Reported measurements

Researchers measured InP (p-type, <100> direction, heavy holes) and found that its hole mass is 0.56 m_e.
When GaAs (heavy holes) is measured, the hole mass is 0.51 m_e.
Researchers measured InAs (heavy holes) and found that its hole mass is 0.43 m_e.
Researchers measured ZnSnAs2 and found that its hole mass is 0.35 m_e.
Researchers measured GaAs (density-of-states, 300 K) and found that its hole mass is 0.52 m_e.
When GaAs (density-of-states) is measured, the hole mass is 0.45 m_e.
When Ge (isotropic band approximation, heavy holes) is measured, the hole mass is 0.3 m_e.
When Sb (semimetal, H-point hole ellipsoid, principal-axis mass, tilted 53 deg, along principal axis 2, 4.2 K) is measured, the hole mass is 0.92 m_e.
When GaN (hole band not resolved) is measured, the hole mass is 0.8 m_e.
Researchers measured InP (density-of-states) and found that its hole mass is 0.42 m_e.
When Bi2Te3 (single-valley band curvature mass, longitudinal, 298 K) is measured, the hole mass is 0.207 m_e.
When InSb (mean over directions, light holes) is measured, the hole mass is 0.016 m_e.